{"formula": "SiC (ceramic, 298 K)", "source": "lab-measured", "Young's modulus [GPa]": 439}
{"formula": "Cu (polycrystal, wire)", "source": "lab-measured", "Young's modulus [GPa]": 120}
{"formula": "TaSi2 (1533 K)", "source": "lab-measured", "Young's modulus [GPa]": 338}
{"formula": "Re (298 K)", "source": "lab-measured", "Young's modulus [GPa]": 490.33}
{"formula": "Cu0.71Zn0.29 (70-30 brass by weight, 298 K)", "source": "lab-measured", "Young's modulus [GPa]": 110}
{"formula": "MgAl2O4 (ceramic, spinel, 298 K)", "source": "lab-measured", "Young's modulus [GPa]": 230}
{"formula": "Al (99.992% Al (AA 1199))", "source": "lab-measured", "Young's modulus [GPa]": 69}
{"formula": "Si (film, LPCVD polysilicon, undoped, deposited at 620 °C, annealed at 1100 °C)", "source": "lab-measured", "Young's modulus [GPa]": 162}
{"formula": "TiO2 (film, 50 nm thick ALD film, from frequency and Q-factor shifts)", "source": "lab-measured", "Young's modulus [GPa]": 96.9}
{"formula": "TaC (cubic)", "source": "lab-measured", "Young's modulus [GPa]": 510}
{"formula": "Fe0.813Ga0.187 (along [111])", "source": "lab-measured", "Young's modulus [GPa]": 297}
{"formula": "SiC (ceramic, 298 K)", "source": "lab-measured", "Young's modulus [GPa]": 405}
{"formula": "SiO2 (amorphous, silica glass filament, 298 K)", "source": "lab-measured", "Young's modulus [GPa]": 75.8}
{"formula": "Ge (orientation average)", "source": "lab-measured", "Young's modulus [GPa]": 141}
{"formula": "Si (approximate, along [100])", "source": "lab-measured", "Young's modulus [GPa]": 130}
{"formula": "TiAl", "source": "lab-measured", "Young's modulus [GPa]": 175.6}